Laboratory data

As measured, Ca2Fe10O17 (hexagonal) is found to have a unit cell of a = 6.01 Å, c = 24 Å.

Ni2P (P-62m, powder, Ni2P type, 298 K) was studied experimentally, and its unit cell equals c = 3.398 Å.

As measured, Ba(Fe0.33Ta0.67)O3 (perovskite) is found to have a unit cell of a = 4.1 Å.

PbU2Se5 (orthorhombic) was studied experimentally, and its unit cell equals a = 8.605 Å, b = 7.788 Å, c = 12.27 Å.

As measured, NaBi3O4Cl2 (LiBi3O4Cl2 type) is found to have a unit cell of a = 3.885 Å, c = 12.15 Å.

As measured, PbSO4 (anglesite) is found to have a unit cell of a = 8.48 Å, b = 5.39 Å, c = 6.95 Å.

As measured, Si (cubic, 629 K) is found to have a unit cell of a = 5.437 Å.

PbEu3Nb6Cl15O6 (powder, cubic) was studied experimentally, and its unit cell equals a = 14.056 Å.

As measured, SmFeO3 is found to have a unit cell of a = 5.394 Å, b = 5.592 Å, c = 7.711 Å.

Ti0.96W0.04 (α″ martensite (orthorhombic), metastable, quenched) was studied experimentally, and its unit cell equals a = 3 Å, b = 4.995 Å, c = 4.655 Å.

As measured, NiCoFeCr (Fm-3m, fcc) is found to have a unit cell of a = 3.589 Å.

As measured, CsClO4 (H0_5 type, cubic, 513 K) is found to have a unit cell of a = 7.99 Å.